{"formula": "Pb0.792Sn0.208Te (2.6e+18 carriers per cm³, p-type, 82 K)", "source": "measured", "electronic permittivity": 43}